Values from experiment

## TiO2 (bulk crystalline, approximate)
Measured results
band gap: 3.0 eV

## TlBr0.3I0.7
Measured results
band gap: 2.3 eV

## CdGeAs2 (direct, 298 K)
Measured results
band gap: 0.57 eV

## Rb2CdSn2S6 (monoclinic)
Measured results
band gap: 2.93 eV

## C (diamond, undoped)
Measured results
band gap: 5.47 eV

## Ga0.85Al0.15As (film, direct, electroreflectance, 300 K)
Measured results
band gap: 1.63 eV

## YbB6 (approximate, between B 2p valence and Yb 5d conduction states)
Measured results
band gap: 0.3 eV

## ZnSe (F-43m, zincblende, direct, 300 K)
Measured results
band gap: 2.71 eV

## GaS (indirect, bulk)
Measured results
band gap: 2.5 eV

## In2Te3 (α, reported as indirect, photoemission)
Measured results
band gap: 0.94 eV

## BiOI
Measured results
band gap: 1.89 eV

## BiOBr (PbFCl type)
Measured results
band gap: 2.64 eV

## SiC (P63mc, 4H, extrapolated to 0 K, Varshni fit, 0 K)
Measured results
band gap: 3.26 eV

## Al0.52In0.48As (298 K)
Measured results
band gap: 1.47 eV

## Cs2Hg6Se7 (tetragonal)
Measured results
band gap: 1.17 eV

## CdTe (300 K)
Measured results
band gap: 1.51 eV